Reported measurements

Experiments find that ZnSb (Pbca, 298 K) has a standard entropy of 89.7 J/(mol K). Experiment gives Ca (298 K) a standard entropy of 41.56 J/(mol K). Experiment gives KMnO4 (orthorhombic) a standard entropy of 172 J/(mol K). Experiment gives Ti (298 K) a standard entropy of 30.67 J/(mol K). Experiments find that Cd (gamma, 298 K) has a standard entropy of 51.76 J/(mol K). Experiment gives KOH (298 K) a standard entropy of 81.25 J/(mol K). Experiments find that K3AlF6 has a standard entropy of 284.5 J/(mol K). Experiment gives ZnSO4(H2O)7 (298.15 K) a standard entropy of 388.7 J/(mol K). Experiment gives Hg2Cl2 (298 K) a standard entropy of 193 J/(mol K). Experiments find that Mg2Ge (298 K) has a standard entropy of 86.7 J/(mol K). Experiments find that RbReO4 (298 K) has a standard entropy of 167 J/(mol K). Experiments find that Zn5(OH)6(CO3)2 (hydrozincite, 298.15 K) has a standard entropy of 436 J/(mol K). Experiments find that Ti3O5 (monoclinic, 298 K) has a standard entropy of 129 J/(mol K). Experiment gives LiOH (298 K) a standard entropy of 42.86 J/(mol K). Experiments find that CaAl2Si2O8 (P-1, anorthite, 298.15 K) has a standard entropy of 199.3 J/(mol K). Experiment gives TeBr4 (298 K) a standard entropy of 243.6 J/(mol K).